Q: What static permittivity has been measured for NaBi(MoO4)2 (scheelite type, along c)?
A: 42.

Q: What static permittivity has been measured for K0.48Na0.48Li0.04Nb0.96Bi0.04O3 (ceramic, perovskite, at 1 kHz, pressureless sintered ceramic)?
A: 1250.

Q: What static permittivity has been measured for ZnO?
A: 8.2.

Task: give the experimental result for Se (amorphous, 10 kHz to 25 GHz, 298 K).
Answer: static permittivity 6

Q: What static permittivity has been measured for HfTiO4 (ceramic, furnace-cooled (low) form)?
A: 34.6.

Q: What static permittivity has been measured for Ba3ZnTa2O9 (perovskite, 298 K)?
A: 30.

Task: give the experimental result for Ba0.3Sr0.7Ti0.5Ga0.25Ta0.25O3 (ceramic, at 4.68 GHz).
Answer: static permittivity 79.6

Task: give the experimental result for Sr0.75Ba0.25Nb2O6 (tetragonal 4mm, at 15 MHz, along c).
Answer: static permittivity 3400

Q: What static permittivity has been measured for BaTiO3 (ceramic, at 10 kHz, 299 K)?
A: 1143.

Task: give the experimental result for Ta2O5 (film, anodic oxide film grown on Ta/N).
Answer: static permittivity 27

Q: What static permittivity has been measured for LiTaO3 (constant stress, along c)?
A: 47.

Task: give the experimental result for BaTiO3 (ceramic, poled, along poling axis, clamped (constant strain), low signal, 298 K).
Answer: static permittivity 1260

Q: What static permittivity has been measured for BiB3O6 (α, component eps22, constant stress, along b, 298 K)?
A: 8.4.

Task: give the experimental result for Ba4(La0.1Sm0.7Bi0.2)9.333Ti18O54 (ceramic, microwave frequency).
Answer: static permittivity 117

Task: give the experimental result for Al2O3 (ceramic, at 1 kHz, 99.9% pure).
Answer: static permittivity 10.1

Q: What static permittivity has been measured for H2 (solid, para-hydrogen, at melting point, 13.803 K)?
A: 1.286.